TiO2 (I41/amd, at 266 nm, anatase, bulk, along c, 298 K) | measured | extinction coefficient 1.4
InSb (at 590 nm) | measured | extinction coefficient 1.8
Cs (at 589 nm) | measured | extinction coefficient 1.2
Ta (at 561 nm, bulk) | measured | extinction coefficient 2.8
W (at 1460 nm, 298 K) | measured | extinction coefficient 4.3
CoSi2 (Fm-3m, film, at 590 nm, fluorite, epitaxial MBE film) | measured | extinction coefficient 1.4
ReSi1.75 (at 1549.8 nm) | measured | extinction coefficient 0.79
Ge2Sb2Te5 (film, at 780 nm, crystalline, 298 K) | measured | extinction coefficient 3.2
Pd (film, at 2500 nm, indicative, varies with preparation) | measured | extinction coefficient 11
C (amorphous, film, at 632 nm, diamond-like carbon, laser-ablated from graphite, 308 nm, 8e8 W/cm2) | measured | extinction coefficient 0.6
Hf (at 476.8 nm, along c) | measured | extinction coefficient 3.1
Au (film, at 550 nm) | measured | extinction coefficient 2.3